Experimental results

formula	refractive index (measured)
PbFe6(SO4)4(OH)12 (R-3m, at 589 nm, plumbojarosite, in the basal plane)	1.875
Ca1.5Mn0.5SiO3(OH)2 (Pbca, at 589 nm, poldervaartite, least principal value)	1.634
CaBe2(PO4)2 (P21/c, at 589 nm, hurlbutite, least principal value)	1.595
BaSO4 (baryte, mean of principal indices)	1.64
Mg4(OH)2(CO3)3(H2O)3 (at 589 nm, hydromagnesite, least principal value)	1.524
Al2O3 (ceramic, at 589 nm, mean index, rounded)	1.8
Be2SiO4 (phenakite)	1.7
TiO2 (average index)	2.71
SrTiO3 (n_infinity, electronic long-wavelength limit)	2.283
Na6(PO4)2(H2O)1 (at 589 nm, along c)	1.525
ZnBr2 (at 589 nm)	1.818
CaTiSiO5 (C2/c, at 589 nm, sphene (titanite), greatest principal value)	2.034